{"formula": "CsCl (298 K)", "source": "experimental", "standard entropy [J/(mol K)]": 100.1}
{"formula": "Cd (hcp, 298 K)", "source": "experimental", "standard entropy [J/(mol K)]": 51.8}
{"formula": "B2O3 (crystalline, 298 K)", "source": "experimental", "standard entropy [J/(mol K)]": 54}
{"formula": "K2S3 (orthorhombic)", "source": "experimental", "standard entropy [J/(mol K)]": 180}
{"formula": "InCl3", "source": "experimental", "standard entropy [J/(mol K)]": 138}
{"formula": "SnO (298 K)", "source": "experimental", "standard entropy [J/(mol K)]": 56.7}
{"formula": "Fe(OH)3 (298 K)", "source": "experimental", "standard entropy [J/(mol K)]": 104.6}
{"formula": "KMg3AlSi3O10(OH)2 (phlogopite, adjusted for consistency with phase equilibria, 298 K)", "source": "experimental", "standard entropy [J/(mol K)]": 334.16}
{"formula": "UOBr2 (298 K)", "source": "experimental", "standard entropy [J/(mol K)]": 158}
{"formula": "CoCl2(H2O)6 (298 K)", "source": "experimental", "standard entropy [J/(mol K)]": 343.1}
{"formula": "KN3 (tetragonal)", "source": "experimental", "standard entropy [J/(mol K)]": 86}
{"formula": "CaTiO3 (perovskite, 298 K)", "source": "experimental", "standard entropy [J/(mol K)]": 93.63}
{"formula": "Re2O7 (orthorhombic, 298 K)", "source": "experimental", "standard entropy [J/(mol K)]": 207.1}
{"formula": "Mg3Si2O5(OH)4 (serpentine, 298 K)", "source": "experimental", "standard entropy [J/(mol K)]": 222.2}
{"formula": "FeCr2O4 (chromite, 298.15 K)", "source": "experimental", "standard entropy [J/(mol K)]": 146.02}
{"formula": "Eu5Sn3S12 (orthorhombic, 298 K)", "source": "experimental", "standard entropy [J/(mol K)]": 724}
{"formula": "Ti (hexagonal, 298 K)", "source": "experimental", "standard entropy [J/(mol K)]": 30.72}
{"formula": "NiTe (298 K)", "source": "experimental", "standard entropy [J/(mol K)]": 80.1}
{"formula": "FeI2 (298 K)", "source": "experimental", "standard entropy [J/(mol K)]": 167.4}
{"formula": "Ta2C (hexagonal, 298 K)", "source": "experimental", "standard entropy [J/(mol K)]": 81.6}
{"formula": "FeBr2 (298 K)", "source": "experimental", "standard entropy [J/(mol K)]": 141}
{"formula": "SnCl2 (298 K)", "source": "experimental", "standard entropy [J/(mol K)]": 134.1}
{"formula": "TaCl4 (monoclinic, 298 K)", "source": "experimental", "standard entropy [J/(mol K)]": 192.5}
{"formula": "Co(OH)2 (pink form, 298 K)", "source": "experimental", "standard entropy [J/(mol K)]": 79}
{"formula": "AgCl (298 K)", "source": "experimental", "standard entropy [J/(mol K)]": 96.28}
{"formula": "CuFeO2", "source": "experimental", "standard entropy [J/(mol K)]": 88.7}
{"formula": "TiF3 (298 K)", "source": "experimental", "standard entropy [J/(mol K)]": 88}
{"formula": "UO3 (β, 298 K)", "source": "experimental", "standard entropy [J/(mol K)]": 96.38}
{"formula": "BeO (298 K)", "source": "experimental", "standard entropy [J/(mol K)]": 14.13}
{"formula": "Gd (298.15 K)", "source": "experimental", "standard entropy [J/(mol K)]": 68.089}
{"formula": "Cu (298 K)", "source": "experimental", "standard entropy [J/(mol K)]": 33.33}
{"formula": "CaH2 (298 K)", "source": "experimental", "standard entropy [J/(mol K)]": 40}